Laboratory data

Researchers measured Si (amorphous, film, hydrogenated a-Si:H, unannealed, effective barrier, with Al) and found that its Schottky barrier for electrons is 0.75 eV.
Researchers measured GaAs (n-type, after 650 C 20 s anneal, with NiAl) and found that its Schottky barrier for electrons is 0.99 eV.
Researchers measured SiC (P63mc, 6H, n-type, with Ni) and found that its Schottky barrier for electrons is 1.17 eV.
When GaAs (effective barrier, n-type, direct contact without SiN interlayer, with Y) is measured, the Schottky barrier for electrons is 0.71 eV.
When ZnS (n-type; average where reported values spread, with Ag, 300 K) is measured, the Schottky barrier for electrons is 1.81 eV.
When GaAs ((111) face, n-type, CE surface, with Au, 300 K) is measured, the Schottky barrier for electrons is 1.03 eV.
Researchers measured SiC (P63mc, 4H, C-face, hydrogen-terminated before metallization, with Ti) and found that its Schottky barrier for electrons is 1.16 eV.
When Ge (n-type, highest reported value, with Rh, 300 K) is measured, the Schottky barrier for electrons is 0.4 eV.
When GaAs (commonly accepted value, with Au) is measured, the Schottky barrier for electrons is 0.9 eV.
When ZnO ((000-1) face, O-polar, ideality factor 1.1, with Au) is measured, the Schottky barrier for electrons is 0.69 eV.
When InP ((110) face, n-type, chemically etched surface, ideality factor 1.13, with Sn, 172 K) is measured, the Schottky barrier for electrons is 0.27 eV.
When SiC (P63mc, 4H, mean barrier of inhomogeneous contact, annealed at 700 C, with Ni, 98 to 473 K) is measured, the Schottky barrier for electrons is 1.69 eV.
Researchers measured GaAs (vacuum-cleaved surface, with Al, 77 K) and found that its Schottky barrier for electrons is 0.88 eV.
When Si ((001) face, n-type, laterally homogeneous, image-force lowering not corrected, with PtSi) is measured, the Schottky barrier for electrons is 0.88 eV.
When ZnO (n-type; average where reported values spread, with In, 300 K) is measured, the Schottky barrier for electrons is 0.3 eV.
When InP (n-type; same value quoted for several metals, with Au) is measured, the Schottky barrier for electrons is 0.48 eV.